BaFe12O19 (M-type hexaferrite, low temperature) | measured | saturation moment per atom 0.62 μB
Ni76.41Al23.59 (Pm-3m, Cu3Au type, printed per Ni atom) | measured | saturation moment per atom 0.087 μB
Ni (at saturation) | measured | saturation moment per atom 0.6 μB
HoTiO3 (along b, 4.2 K) | measured | saturation moment per atom 1.5 μB
Nd3Co10Ni3B2 | measured | saturation moment per atom 0.97 μB
TmFe4B (in 1.8 T, 4.2 K) | measured | saturation moment per atom 0.19 μB
Pr3Co11B4 (P6/mmm) | measured | saturation moment per atom 0.77 μB
Tb3Fe27.0Cr2.0 (3:29 structure, 300 K) | measured | saturation moment per atom 0.69 μB
Fe (Im-3m, film, bcc, 1.95 nm film on V(110), 300 K) | measured | saturation moment per atom 1.8 μB
Sc2FeRh5B2 (at 5 T, 1.7 K) | measured | saturation moment per atom 0.33 μB
GdAl2 (printed per Gd atom) | measured | saturation moment per atom 2.4 μB
Gd2Fe14B (4.2 K) | measured | saturation moment per atom 0.95 μB
Co2Cr0.6Fe0.4Al | measured | saturation moment per atom 0.87 μB
MnAs0.9P0.1 (Pnma, MnP type, field-induced ferromagnetic state, double-helical at zero field, below about 100 K) | measured | saturation moment per atom 0.8 μB
Nd(Co0.89Fe0.11)9Si2 (I41/amd, polycrystal, BaCd11-derived tetragonal, 4.2 K) | measured | saturation moment per atom 1 μB
Ni (from low-temperature saturation magnetization) | measured | saturation moment per atom 0.61 μB